Reported measurements

According to lab measurements, MnSO4(H2O) (amorphous, prepared by vacuum dehydration at room temperature, 298 K) has a formation enthalpy of -322.4 kcal/mol.

In the laboratory, ZrH2 (298 K) shows a formation enthalpy of -40.5 kcal/mol.